- Al2O3 (reinforcement particles): Poisson's ratio (experimental) 0.25
- SiC (F-43m, polycrystal, beta, CVD, 298 K): Poisson's ratio (experimental) 0.21
- CsAl(SO4)2(H2O)12 (cubic, Hill average of single-crystal constants, 298 K): Poisson's ratio (experimental) 0.325
- B4C (rhombohedral): Poisson's ratio (experimental) 0.207